When NaAlSi3O8 (soda feldspar, triclinic) is measured, the melting point is 1100 °C. Researchers measured Al(PO3)3 (tetragonal, approximate) and found that its melting point is 1527 °C. When V2O5 (orthorhombic) is measured, the melting point is 690 °C. When Li3CdB3O7 (P21/c) is measured, the melting point is 780 °C.